Experimental results

Experiments find that Al has a cohesive energy of 3.401 eV per atom.

Experiment gives TaB2 (hexagonal, atomization energy from thermochemical data at 298 K, 298 K) a cohesive energy of 7.37 eV per atom.